Measured properties

formula, source, heat of adsorption [kcal/mol]
"Ni ((110) face, for CO)", measured, 25
"W (Im-3m, (110) face, bcc, for CO)", measured, 27
"W ((110) face, desorption activation energy, most tightly bound state, for H2)", measured, 33
"Pt ((111) face, for NO)", measured, 27.5